Laboratory data

Measurements on Si (interstitial Cr, donor, for Cr) yield a defect level below the conduction band of 0.2 eV. By experiment, one obtains for Si (donor, neutral S, for S) a defect level below the conduction band of 0.109 eV. Measurements on Si (acceptor, electron- or gamma-irradiated n-type, for vacancy-oxygen complex) yield a defect level below the conduction band of 0.16 eV. By experiment, one obtains for Si (donor, deeper level, annealed around 450 C, for oxygen-related thermal donor) a defect level below the conduction band of 0.15 eV. Measurements on InP (deep acceptor, substitutional Fe, for Fe) yield a defect level below the conduction band of 0.65 eV. Measurements on GaAs (-/0 level of off-centre O at As site (O-V_As, possibly with two As antisites), negative-U centre, for O) yield a defect level below the conduction band of 0.58 eV. Measurements on Si (acceptor (-/0), for vacancy-oxygen-hydrogen complex) yield a defect level below the conduction band of 0.31 eV. Measurements on Si (donor, interstitial Mg(+), for Mg) yield a defect level below the conduction band of 0.2565 eV. By experiment, one obtains for C (Fd-3m, diamond, substitutional, for P) a defect level below the conduction band of 0.59 eV. By experiment, one obtains for Ge (double donor, neutral Se0 level, for Se) a defect level below the conduction band of 0.27 eV. By experiment, one obtains for CdF2 (donor, localized deep ground state, thermal ionization energy, for In) a defect level below the conduction band of 0.2 eV. Measurements on Si (amorphous, film, hydrogenated a-Si:H, P-doped, doubly occupied D- state, peak of distribution, for dangling bond) yield a defect level below the conduction band of 0.52 eV. Measurements on InP (for Ti) yield a defect level below the conduction band of 0.63 eV. By experiment, one obtains for Al0.6Ga0.4N (donor, for Si) a defect level below the conduction band of 0.09 eV. By experiment, one obtains for Si (acceptor, for Ag) a defect level below the conduction band of 0.54 eV. By experiment, one obtains for KBr (2+ ground state, optical photoionization threshold, approximate, for Eu, 298 K) a defect level below the conduction band of 4.7 eV.